## Al2O3 (theoretical full density)
Measured results
density: 4 g/cm³

## NH4HF2 (orthorhombic)
Measured results
density: 1.5 g/cm³

## Ca5(PO4)3F (apatite)
Measured results
density: 3.2 g/cm³

## NaAlSi3O8 (albite, specific gravity of mineral)
Measured results
density: 2.6 g/cm³

## Dy2Si2O7 (powder, type B (triclinic))
Measured results
density: 6.1 g/cm³

## K4Mg4Cl4(SO4)4(H2O)11 (kainite)
Measured results
density: 2.1 g/cm³

## AlAs
Measured results
density: 3.8 g/cm³

## CaO (lime)
Measured results
density: 3.4 g/cm³

## Ba2InSbTe5 (orthorhombic, calculated from X-ray cell, 153 K)
Measured results
density: 6 g/cm³

## BeAlSiO4(OH) (euclase)
Measured results
density: 3 g/cm³

## Po (298 K)
Measured results
density: 9.1 g/cm³

## ZrN
Measured results
density: 7.4 g/cm³

## Al2O3 (amorphous, film, ALD film, 63.8 nm thick)
Measured results
density: 3.1 g/cm³

## Nb2O5 (β (ζ), monoclinic)
Measured results
density: 5.3 g/cm³

## SnBr2
Measured results
density: 4.9 g/cm³

## Al2SiO5 (sillimanite, specific gravity of natural mineral)
Measured results
density: 3.2 g/cm³